Experimental results

| formula | density [g/cm³], measured |
|---|---|
| KNO3 (298 K) | 2.1 |
| NaCa2Mg5Si7BO22F2 (fluor-boron-edenite, monoclinic amphibole) | 3.042 |
| Na2B5O8(OH)(H2O) (P21/c, biringuccite, measured specific gravity) | 2.3 |
| ZnO (powder, typical pigment, from specific gravity) | 5.65 |
| Fe2.43Mg0.42Ca0.12Mn0.03Al2Si3O12 (Ia-3d, garnet) | 4.183 |
| CsMgCl3 (P63/mmc, hexagonal, CsNiCl3 type) | 3.09 |
| GdCrO3 (perovskite, from unit-cell volume) | 7.662 |
| NaMnP (P4/nmm, Cu2Sb type, measured density) | 3.13 |
| Ca2ZnSi2O7 (P-421m, hardystonite) | 3.42 |
| Cd10(SeO3)8Br4(HBr)(H2O) (orthorhombic, X-ray density) | 5.123 |
| Ca3TaAl3Si2O14 (P321, langasite type, 298 K) | 4.04 |
| Ca3In2As4 (orthorhombic, calculated from X-ray cell) | 4.69 |
| Sb2S3 (stibnite) | 4.56 |
| Li3N (hexagonal, 298 K) | 1.27 |
| RbBr (80 K) | 3.424 |
| Ca2.98Al0.04Si0.98O5 (R3m, R, X-ray density, 1473 K) | 3.021 |
| U (alpha, 293 K) | 19.045 |
| AgSbS2 (miargyrite) | 5.2 |
| Li2NH (cubic) | 1.48 |
| Pb(OH)NO3 (orthorhombic) | 5.93 |
| MnCl2(H2O)4 (298 K) | 2.03 |
| IrSi | 13.065 |
| Al18B4O33 | 2.93 |
| Cu (given as specific gravity) | 8.96 |